Yb₂O₃
Gap: 4.9 eV

ZnCd₄Te₅
Gap: 1.64 eV